Experimental results

[measured] H2O (at 52000 nm, ice, 263 K): extinction coefficient = 0.27
[measured] Ga (at 488 nm, labelled ordinary ray): extinction coefficient = 4.3
[measured] Ag (film, at 1611 nm): extinction coefficient = 12
[measured] Ag (at 633 nm): extinction coefficient = 4.2
[measured] Ni (film, at 440 nm, evaporated): extinction coefficient = 2.7
[measured] Al (at 269.5 nm): extinction coefficient = 3.2
[measured] Cr (at 632.8 nm, 298 K): extinction coefficient = 3.3
[measured] Au (at 248 nm): extinction coefficient = 1.6
[measured] Ag (at 750 nm, bulk metal): extinction coefficient = 5
[measured] Rh (at 400 nm, bulk): extinction coefficient = 3.9
[measured] SiO2 (at 50000 nm, α-quartz, along c): extinction coefficient = 0.0017
[measured] InAs (at 488 nm): extinction coefficient = 1.8
[measured] Ag (at 1000 nm, 298 K): extinction coefficient = 7.2
[measured] Li (at 551 nm): extinction coefficient = 2.5
[measured] CrSi2 (film, at 619.9 nm, polycrystalline film): extinction coefficient = 2.4
[measured] ZrO2 (film, at 515 nm): extinction coefficient = 0.00016
[measured] InP (at 590 nm): extinction coefficient = 0.33
[measured] SiC (P63mc, at 4300 nm, 4H, n-type, as-received substrate, from angle-resolved absorption model): extinction coefficient = 0.0037
[measured] Zn (at 545 nm, in the basal plane): extinction coefficient = 4.3
[measured] Au (at 4000 nm): extinction coefficient = 24
[measured] Hf (at 2384 nm, along c): extinction coefficient = 4.1
[measured] TiN (at 650 nm): extinction coefficient = 2.9
[measured] Rh (at 563.18 nm): extinction coefficient = 5.1
[measured] SiO2 (amorphous, at 97.2 nm, 298 K): extinction coefficient = 0.77
[measured] PbS (at 633 nm): extinction coefficient = 1.5
[measured] LiNbO3 (at 190.7 nm, in the basal plane): extinction coefficient = 1.5
[measured] Cu (film, at 10000 nm): extinction coefficient = 64
[measured] Al2O3 (ceramic, at 1e+06 nm): extinction coefficient = 0.004
[measured] Pd2Si (at 619.9 nm, hexagonal, along c): extinction coefficient = 3.2
[measured] Pt (at 5000 nm): extinction coefficient = 16
[measured] Ni (film, at 660 nm, evaporated): extinction coefficient = 3.9
[measured] Cu0.38Ni0.62 (at 589.3 nm, composition converted from 60 vol% Ni): extinction coefficient = 3.3